Values from experiment

GaAs (F-43m, zincblende, density-of-states, 300 K) was studied experimentally, and its electron mass equals 0.066 m_e.